Laboratory data

In the laboratory, Hg2PbI2S2 (P4/mbm, for Pb-S) shows a bond length of 2.989 Å. According to lab measurements, TiS2 (CdI2 type, for Ti-S) has a bond length of 2.42 Å. According to lab measurements, Yb2O3 (Mn2O3 type, mean M-O distance, six-coordinate metal, for Yb-O) has a bond length of 2.22 Å. According to lab measurements, KSn2(PO4)3 (R-3, NASICON type, shortest of four, for P-O, 298 K) has a bond length of 1.513 Å. According to lab measurements, Nb3Os (Pm-3n, A15, for Nb-Nb) has a bond length of 2.57 Å. According to lab measurements, CsICl2 (six nearest Cl neighbours of Cs, for Cs-Cl) has a bond length of 3.66 Å. In the laboratory, Al2SiO5 (sillimanite, mean of four, M2 site, for Al-O) shows a bond length of 1.764 Å. In the laboratory, BaPdF4 (I4/mcm, KBrF4 type, for Pd-F) shows a bond length of 1.96 Å. In the laboratory, CsDyP2O7 (P21/c, shortest of the P-O bonds, terminal O, for P-O) shows a bond length of 1.5 Å. According to lab measurements, NaAlSi3O8 (low-albite, mean over 7 oxygen neighbours, for Na-O, 298 K) has a bond length of 2.63 Å. In the laboratory, MgF2 (P42/mnm, rutile, four equatorial bonds of octahedron, for Mg-F) shows a bond length of 1.998 Å. In the laboratory, Cd2P2O7 (P-1, to bridging oxygen of diphosphate, for P-O, 298 K) shows a bond length of 1.6 Å.